Experiment gives Ca(Y0.5Ta0.5)O3 (monoclinic) a unit cell of a = 4.03 Å, b = 4.02 Å, c = 4.03 Å.